As measured, BiFeO3 (R3c, rhombohedral perovskite, along [111]) is found to have a spontaneous polarisation of 100 μC/cm².
As measured, YMnO3 is found to have a spontaneous polarisation of 5.5 μC/cm².